compound	hole mobility (experimental) [cm²/(V s)]
InAs (F-43m, zincblende, guide value for pure material, 298 K)	240
AlAs (F-43m, zincblende)	105
YbB66 (1.2e+16 carriers per cm³, Hall, 300 K)	5
CrSi2 (6.3e+20 carriers per cm³, hexagonal, along c, Hall, 300 K)	9.2
GaN (film, 3e+17 carriers per cm³, Mg-doped p-type, annealed at 700 C)	10
GaSb (F-43m, cubic ZnS, heavy holes, 300 K)	700
C (diamond, approximate)	1800
GaAs (film, 4e+19 carriers per cm³, p-type, carbon-doped, Hall, 77 K)	115
Si (amorphous, hydrogenated a-Si:H)	0.05
Si (Fd-3m, diamond, near-intrinsic, drift, 77 K)	11000
C (Fd-3m, diamond, natural diamond)	1800
GaP (298 K)	120
CuSCN (film)	0.0012
GaAs	460
Pb0.8Sn0.2Te (6.7e+19 carriers per cm³, p-type, 1.9e-3 at.% Ag, Hall, 77 K)	240
GaP (film, highest value in high-quality epitaxial layers, 298 K)	135
Ge (low doping, 300 K)	1900
Si (doping 1e18 cm-3, 300 K)	160
CoO (nonstoichiometric, undoped, drift, 1623 K)	0.4
Hg0.775Cd0.225Te (heavy holes, 77 K)	450
InSb (highest reliable value, 77 K)	10000
Cu2ZnSnSe4 (film, 7.1e+16 carriers per cm³, electrodeposited and selenised film, Cu:Zn:Sn:Se=20:11:13:56)	0.1
Be (Hall, 298 K)	64.9
CdTe (film, p-type, heavily As-doped, epitaxial, Hall, 230 K)	157
GaN (F-43m, 8e+16 carriers per cm³, zincblende, p-type, highest measured)	40
ZnRh2O4 (amorphous, p-type)	0.5
PbTe (film, 1.4e+18 carriers per cm³, p-type, Ag-doped epitaxial layer, Hall, 77 K)	9000
Sb2Te3 (film, 2.5e+19 carriers per cm³, 28 nm thick film, 15.3 nm grains, Hall, 298 K)	107
HgTe (F-43m, zincblende)	320
InP (purest material, drift, 300 K)	150
ZnSiAs2 (I-42d, 8e+16 carriers per cm³, chalcopyrite, doped with 2 wt% Mn, p-type, 293 K)	2.13
GaN (film, 3.5e+18 carriers per cm³, p-type, Mg-doped, MBE-grown, Hall)	2.1